Zn2InSe3Br (cubic) by measurement -> unit cell a = 5.691 Å
V12P7 (P63/m, anti-Th7S12 type) by measurement -> unit cell a = 9.299 Å, c = 3.279 Å